By experiment, one obtains for Nb (film, rf sputtered, 350 nm thick, resistivity ratio 2.64) a superconducting temperature of 8.6 K.
By experiment, one obtains for V3Si0.75Ga0.25 (highest reported) a superconducting temperature of 18.6 K.
Measurements on CeCu2Si2 (in 2 T magnetic field, AS-type crystal, approximate) yield a superconducting temperature of 0.3 K.
Measurements on Re (hexagonal) yield a superconducting temperature of 1.698 K.
By experiment, one obtains for YBa1.5K0.5(Cu0.95Fe0.05)3O6.5 (tetragonal) a superconducting temperature of 60 K.
Measurements on I2Mo6S6 (Chevrel (PbMo6S8 type)) yield a superconducting temperature of 14 K.
Measurements on HgBa2CaCu2O6 (annealed in O2, approximate maximum value) yield a superconducting temperature of 127 K.
Measurements on LuNi2B2C yield a superconducting temperature of 17 K.
Measurements on Bi (amorphous, film, deposited on cryogenic substrate) yield a superconducting temperature of 6 K.
Measurements on YB6 (cubic hexaboride, onset) yield a superconducting temperature of 8.4 K.
By experiment, one obtains for Tl0.5Pb0.5Sr2CaCu2O7 (tetragonal) a superconducting temperature of 80 K.
Measurements on PdSbSe yield a superconducting temperature of 1 K.
By experiment, one obtains for YBa2Cu3O7 (before irradiation, slightly oxygen-deficient (O7-δ)) a superconducting temperature of 93.5 K.
Measurements on Pd2ZrIn (polycrystal, Heusler, resistive midpoint) yield a superconducting temperature of 3.1 K.
Measurements on Zn yield a superconducting temperature of 0.86 K.
By experiment, one obtains for CoZr2 (CuAl2 type) a superconducting temperature of 5.5 K.
Measurements on SmBa2Cu3O7 yield a superconducting temperature of 87.7 K.
By experiment, one obtains for Li2Mo6S8 (hR15) a superconducting temperature of 4.2 K.
Measurements on Y2Ba4(Cu0.96Zn0.04)7O15 (polycrystal, Y247, oxygen content 15-delta, delta not stated; minor impurity phases) yield a superconducting temperature of 25 K.
By experiment, one obtains for Er1.2Mo6Se8 (Chevrel phase, upper end of transition width, zero pressure) a superconducting temperature of 6.17 K.
By experiment, one obtains for B2LuOs (LuRuB2 type (oP16)) a superconducting temperature of 2.66 K.
By experiment, one obtains for Bi2Sr2Ca2Cu3O10 (orthorhombic Bi-2223) a superconducting temperature of 115 K.
Measurements on Nd1.85Ce0.15CuO4 (T′, electron-doped, slightly oxygen-deficient (O4-δ)) yield a superconducting temperature of 24 K.
Measurements on YNi2B2C yield a superconducting temperature of 15.764 K.
Measurements on YBa2Cu3O7 (approximate; coated conductor) yield a superconducting temperature of 92 K.
By experiment, one obtains for Tl2Ba2CaCu2O8 (film, 2212, thick film) a superconducting temperature of 98 K.
Measurements on In (I4/mmm, A6) yield a superconducting temperature of 3.408 K.
Measurements on Zr (film, vapour-quenched disordered film, not bulk) yield a superconducting temperature of 3.5 K.
By experiment, one obtains for SN (polythiazyl (SN)x) a superconducting temperature of 0.26 K.
Measurements on Hg2Mg (tI6 (MoSi2)) yield a superconducting temperature of 4 K.
By experiment, one obtains for La1.85Sr0.15CuO4 (K2NiF4 type, T tetragonal, approximate) a superconducting temperature of 38 K.
By experiment, one obtains for BaPbO3 (perovskite) a superconducting temperature of 0.5 K.